Experimental results

[experimental] Mn2Ru0.33Ga (film, L2_1, cubic, out-of-plane parameter, film on MgO (001)): unit cell = a = 5.98 Å
[experimental] Ga2TiO5 (pseudobrookite, Cmcm setting, 293 K): unit cell = a = 3.617 Å, b = 9.82 Å, c = 10.005 Å
[experimental] Zr0.925Y0.075O1.9625 (film, tetragonal t', in multiphase coating annealed 1400 h at 1100 C, 6.9 wt% yttria): unit cell = a = 3.61 Å, c = 5.164 Å
[experimental] Nb (bcc): unit cell = a = 3.307 Å
[experimental] Na3Sr(PO4)(CO3) (crawfordite): unit cell = a = 9.187 Å, b = 6.707 Å, c = 5.279 Å
[experimental] In3.3Mo15Se19 (P63/m): unit cell = a = 9.83 Å, c = 19.4 Å
[experimental] YIr2 (Fd-3m, MgCu2 type (C15)): unit cell = a = 7.526 Å
[experimental] NaCl (Fm-3m, rock salt): unit cell = a = 5.628 Å